By experiment, one obtains for Fe3(PO4)2(H2O)8 (C2/m, at 589 nm, vivianite, greatest principal value) a refractive index of 1.633.